Experimental results

Task: give the experimental result for CaHPO4(H2O)2 (298 K).
Answer: density 2.3 g/cm³

Task: give the experimental result for Cd (listed as specific gravity).
Answer: density 8.65 g/cm³

Q: What density has been measured for ThC (cubic, theoretical (fully dense))?
A: 10.67 g/cm³.

Task: give the experimental result for TlSCN (293 K).
Answer: density 4.954 g/cm³

Q: What density has been measured for Al (80 K)?
A: 2.7314 g/cm³.

Task: give the experimental result for KMg2B11O19(H2O)9 (kaliborite).
Answer: density 2.128 g/cm³

Q: What density has been measured for Cu2CdSnSe4 (tetragonal, experimental density)?
A: 5.75 g/cm³.

Q: What density has been measured for Ga (orthorhombic, 293 K)?
A: 5.907 g/cm³.

Task: give the experimental result for BiCo2BP2O10 (calculated from X-ray cell).
Answer: density 5.319 g/cm³

Q: What density has been measured for Se (298 K)?
A: 4.82 g/cm³.

Q: What density has been measured for Cd (given as specific gravity)?
A: 8.64 g/cm³.

Q: What density has been measured for KAl3(SO4)2(OH)6 (alunite)?
A: 2.7 g/cm³.